Values from experiment

compound & method & quadrupole splitting [mm/s] \\
\hline
Er1.181Fe4B4 (for Fe, 300 K) & experiment & 0.548 \\
KMg2.6Fe0.6Al0.8Si3O10(OH)2 (mica, octahedral Fe2+, 38% of area, for Fe, 298 K) & experiment & 2.63 \\
SnF2 (monoclinic, for Sn) & experiment & 1.73 \\
SnF2 (orthorhombic, for Sn) & experiment & 2.2 \\
Fe0.28TaS2 (for Fe, 298 K) & experiment & 0.64 \\
AlFe(CN)6 (for Fe, 80 K) & experiment & 0.28 \\
SrFeO2.78 (Fe4+ site, for Fe, 298 K) & experiment & 0.39 \\
Te3Cl2 (polycrystal, two-coordinate Te site, for Te, 4.2 K) & experiment & 8.1 \\
Fe3O4 (magnetite, stoichiometric, 491 kOe sextet, for Fe, 298 K) & experiment & 0.12 \\
Fe2O3 (R-3c, powder, hematite, from six-line magnetic pattern, (V2-V1+V5-V6)/2; unshocked starting powder, for Fe, 298 K) & experiment & 0.216 \\
CaTi0.98Fe0.02O2.99 (tetrahedral site, for Fe, 295 K) & experiment & 1.2 \\
Fe0.91C0.09 (martensite, Fe nearest neighbour to octahedral C, for Fe, 65 K) & experiment & 0.21 \\
K2Ru(CN)5(NO)(H2O)2 (for Ru, 4.2 K) & experiment & 0.42 \\
FeF2 (high-spin, for Fe, 77 K) & experiment & 2.92 \\
CaMg0.2Fe0.8Si2O6 (hedenbergite, Fe2+, natural clinopyroxene, for Fe, 300 K) & experiment & 2.24 \\
Fe2O3 (maghemite, magnetically split spectrum, for Fe, 298 K) & experiment & 0.06 \\